Laboratory data

In the laboratory, Mg4Ta2O9 (ceramic, microwave frequency) shows a static permittivity of 12.
In the laboratory, KNbO3 (orthorhombic, unclamped, along axis 2, 298 K) shows a static permittivity of 1000.
In the laboratory, Al2O3 (ceramic, 99 wt% alumina, at 1 MHz) shows a static permittivity of 9.7.
According to lab measurements, MgO (cubic, approximate) has a static permittivity of 9.8.
According to lab measurements, Ca(Li0.2857Nb0.5715W0.1428)O3 (ceramic, microwave frequency) has a static permittivity of 30.
In the laboratory, Bi5Ti3FeO15 (Cmc21, film, Aurivillius, orthorhombic A21am, at 800 Hz, before fatigue cycling, 298 K) shows a static permittivity of 857.
In the laboratory, KBr (low temperature) shows a static permittivity of 4.5.
According to lab measurements, Al2O3 (ceramic, at 1 MHz, 99 wt% Al2O3) has a static permittivity of 9.3.
In the laboratory, BaTiO3 (ceramic, at 1 kHz, 95 vol% BaTiO3, 10 um grains) shows a static permittivity of 1700.
According to lab measurements, Nd2O3 (film, polycrystalline or ALD thin film) has a static permittivity of 10.
According to lab measurements, NH4H2PO4 (constant stress, along c) has a static permittivity of 15.
In the laboratory, Bi3.2Nd0.8Ti3O12 (film, bismuth-layered perovskite, polycrystalline film annealed at 650 C) shows a static permittivity of 280.
In the laboratory, BaLa3Ti2NbO12 (ceramic, at microwave frequencies) shows a static permittivity of 42.
According to lab measurements, Ba4Sm9.3333Ti12.6Sn5.4O54 (ceramic, microwave frequency) has a static permittivity of 57.
According to lab measurements, La0.4Ba0.6Ti0.6Y0.4O3 (ceramic, microwave frequency) has a static permittivity of 57.
In the laboratory, SiO2 (quartz, one of three listed values) shows a static permittivity of 4.4.
In the laboratory, TiO2 (ceramic, microwave, about 3 GHz) shows a static permittivity of 100.
In the laboratory, LiNbO3 (eps22, clamped, 2% ZrO2-doped, in the basal plane, 298 K) shows a static permittivity of 51.
According to lab measurements, BaTiO3 (ceramic, poled industrially pure ceramic, clamped, along poling axis, along c) has a static permittivity of 1260.
According to lab measurements, PbZr0.65Ti0.35O3 (low-temperature value from linear fit of data 15 mK to 7 K, extrapolated to 0 K, 0 K) has a static permittivity of 162.
According to lab measurements, BaCa4Nb2TiO12 (ceramic, at 3.4 GHz) has a static permittivity of 58.
According to lab measurements, Sr3MgNb2O9 (ceramic, at microwave frequency) has a static permittivity of 33.
According to lab measurements, NaAgMoO4 (ceramic, spinel-like, microwave frequency, sintered at 400 °C) has a static permittivity of 7.9.
According to lab measurements, SrLaAlO4 (Ruddlesden-Popper n=1, along c) has a static permittivity of 20.
In the laboratory, BeO (ceramic, at 1 MHz) shows a static permittivity of 6.
According to lab measurements, BaCO3 (Pnma, witherite, at 1 MHz) has a static permittivity of 8.5.
According to lab measurements, LiNbO3 (clamped, congruent Li/Nb=0.972, along c) has a static permittivity of 26.
According to lab measurements, Ba4.5Sm7.65Nd1.35Ti18O54 (ceramic, at about 3 GHz, 298 K) has a static permittivity of 84.
In the laboratory, Be3Al2Si6O18 (beryl, in the basal plane) shows a static permittivity of 7.6.
According to lab measurements, Nb2O5 (film, anodic film) has a static permittivity of 45.
In the laboratory, KH2AsO4 (tetragonal (-42m), along c) shows a static permittivity of 21.
According to lab measurements, Pb(Mg0.2333Nb0.4667Ti0.3)O3 (free (constant stress), eps33) has a static permittivity of 4500.